| composition | activation energy of ionic conduction [eV], measured |
|---|---|
| CuI (γ, for Cu) | 1.6 |